Experimental results

formula	elastic constant C44 (experimental) [GPa]
BaF2	25
RbI (Fm-3m, rock-salt)	2.8
SiO2 (P42/mnm, stishovite (rutile structure), 298 K)	252
Ta0.978W0.022 (Im-3m, bcc, 300 K)	83.1
Ni (298 K)	116
SiO2 (low-temperature quartz, constant electric field, 298 K)	58.65
Na (athermal values, extrapolated to 0 K, 0 K)	6.6
Ho (P63/mmc, hcp, 300 K)	25.7